- AsS (realgar, monoclinic, 298 K): monoclinic angle β (lab-measured) 106.55 °